| Material | E_g (eV) |
|---|---|
| EuS | 1.65 |
| TlS2 | 1.4 |